Reported measurements

[measured] Au (for Au): activation energy of diffusion = 1.8083 eV
[measured] Ge (electronically intrinsic, for B, 1073 to 1173 K): activation energy of diffusion = 4.65 eV
[measured] Nb (for C, 2193 to 2613 K): activation energy of diffusion = 1.6392 eV
[measured] Si (for O, 623 to 1523 K): activation energy of diffusion = 2.53 eV
[measured] Ge (for B): activation energy of diffusion = 4.6 eV
[measured] ScH1.98 (for H, 553 to 773 K): activation energy of diffusion = 0.37 eV
[measured] GaAs (for Cd, 700 to 1250 K): activation energy of diffusion = 2.43 eV
[measured] Pd (from jump frequency, above 100 K, for T): activation energy of diffusion = 0.19 eV
[measured] Si (interstitial oxygen, migration enthalpy, for O): activation energy of diffusion = 2.53 eV
[measured] KC8 (stage-1 graphite intercalation compound, liquid-like disordered K layer, for K, 623 to 698 K): activation energy of diffusion = 0.18 eV
[measured] CoO (Fm-3m, NaCl structure, self-diffusion, approximate value, for Co): activation energy of diffusion = 1.8 eV
[measured] RbI (150 C to melting point, for Kr): activation energy of diffusion = 1.34 eV
[measured] Si (apparent diffusivity, from decay of electrically active substitutional Ni, for Ni): activation energy of diffusion = 1.4 eV
[measured] Pb (for Pb, 447 to 595.6 K): activation energy of diffusion = 1.0498 eV
[measured] Li0.44Ga0.56 (β, Li+ hopping, from 71Ga relaxation above 200 K, BPP model, for Li): activation energy of diffusion = 0.14 eV
[measured] Fe2SiO4 (olivine, M1 site, low-temperature region, for Mg, 1273 to 1398 K): activation energy of diffusion = 1.28 eV
[measured] AuZn (β', for Zn, 701 to 923 K): activation energy of diffusion = 1.535 eV